## UO2 (Fm-3m, fluorite, nominally stoichiometric, for U)
Lab-measured results
activation energy of diffusion: 5.6 eV

## Si (transient enhanced diffusion by trapped interstitials, supersaturated implanted SPE-regrown layer, not equilibrium, for Sb)
Lab-measured results
activation energy of diffusion: 1.8 eV

## Si (amorphous, hydrogenated a-Si:H, dispersive trapping, approximate, for H)
Lab-measured results
activation energy of diffusion: 1.4 eV